Measurements on W (wire) yield a linear thermal expansion coefficient of 4.6 10⁻⁶/K.
Measurements on Cd (293 K) yield a linear thermal expansion coefficient of 29.9 10⁻⁶/K.
By experiment, one obtains for PuO2 (1200 K) a linear thermal expansion coefficient of 12.14 10⁻⁶/K.
Measurements on Al4.5Si1.5O9.75 (mullite, along a, 1273 to 1873 K) yield a linear thermal expansion coefficient of 6.8 10⁻⁶/K.
By experiment, one obtains for TaB2 (mean coefficient) a linear thermal expansion coefficient of 8.5 10⁻⁶/K.
By experiment, one obtains for Be (α, hexagonal) a linear thermal expansion coefficient of 11.6 10⁻⁶/K.
Measurements on Tm2O3 (approximate, one value for several rare-earth oxides, 933 to 1803 K) yield a linear thermal expansion coefficient of 9.4 10⁻⁶/K.
Measurements on BeO (in the basal plane, 301 to 525 K) yield a linear thermal expansion coefficient of 7.1 10⁻⁶/K.
By experiment, one obtains for BN (ceramic, cubic, 298 to 1273 K) a linear thermal expansion coefficient of 4.6 10⁻⁶/K.
By experiment, one obtains for KI a linear thermal expansion coefficient of 40.3 10⁻⁶/K.
By experiment, one obtains for Pr0.85Sr0.15MnO3 a linear thermal expansion coefficient of 10.7 10⁻⁶/K.
By experiment, one obtains for NiSeO4 (from polynomial fit up to 500 C, along a, 273 K) a linear thermal expansion coefficient of 3.56 10⁻⁶/K.
Measurements on Na5YSi4O12 (along a, 298 to 773 K) yield a linear thermal expansion coefficient of 8.5 10⁻⁶/K.
Measurements on AlN (P63mc, powder, wurtzite, along c) yield a linear thermal expansion coefficient of 3.4 10⁻⁶/K.
Measurements on Ti (P63/mmc, α, mean from 293 K, 293 to 873 K) yield a linear thermal expansion coefficient of 10.1 10⁻⁶/K.
Measurements on S (biaxial crystal, third principal axis) yield a linear thermal expansion coefficient of 71.4 10⁻⁶/K.
By experiment, one obtains for Cr (Im-3m, bcc, 298 K) a linear thermal expansion coefficient of 6.49 10⁻⁶/K.
Measurements on SiO2 (amorphous, quartz glass) yield a linear thermal expansion coefficient of 0.5 10⁻⁶/K.
By experiment, one obtains for BaNdFe2O6 (double perovskite, oxygen-deficient (O6-delta), wide-range average, may include chemical expansion, 353 to 1173 K) a linear thermal expansion coefficient of 18.3 10⁻⁶/K.
Measurements on Yb2O3 (Ia-3, C-type rare earth, approximate, common value for several rare-earth oxides, 933 to 1803 K) yield a linear thermal expansion coefficient of 9.4 10⁻⁶/K.
By experiment, one obtains for CaF2 a linear thermal expansion coefficient of 24 10⁻⁶/K.
By experiment, one obtains for Y (polycrystal, hcp, typical values, averaged from single-crystal data, 600 K) a linear thermal expansion coefficient of 12.2 10⁻⁶/K.
Measurements on Ru (400 K) yield a linear thermal expansion coefficient of 7.1 10⁻⁶/K.
Measurements on Ta (commercially pure, 298 K) yield a linear thermal expansion coefficient of 6.5 10⁻⁶/K.